Laboratory data

GaAs (donor, III site, for Si) was studied experimentally, and its defect level below the conduction band equals 5.801 meV.
CuInSe2 (donor, n-type crystal, tentative assignment, for Se vacancy, 7 K) was studied experimentally, and its defect level below the conduction band equals 10 meV.
GaP (donor, P site, thermal, extrapolated to infinite dilution, for S) was studied experimentally, and its defect level below the conduction band equals 105 meV.
Si (double donor, neutral state (0/+), ground state, for oxygen thermal donor TDD7) was studied experimentally, and its defect level below the conduction band equals 56.5 meV.
As measured, Si (donor, 1s(A1) ground state, for As) is found to have a defect level below the conduction band of 53.69 meV.
As measured, Si (donor, ground-state ionization energy, for Bi) is found to have a defect level below the conduction band of 69 meV.
SiC (6H, donor, shallowest of the inequivalent carbon sites, rounded value, for N) was studied experimentally, and its defect level below the conduction band equals 80 meV.
GaN (donor, activation energy, approximate, for Si) was studied experimentally, and its defect level below the conduction band equals 17 meV.